Measured properties

## Cs
Lab-measured results
melting point: 29.8 °C

## CaBr2
Lab-measured results
melting point: 745 °C

## YFe3 (congruent)
Lab-measured results
melting point: 1400 °C

## Fe0.65Ni0.35
Lab-measured results
melting point: 1450 °C